Band gap
- Cs2Sb2Sn3S10: 2.34 eV
- CsSnCl3: 2.8 eV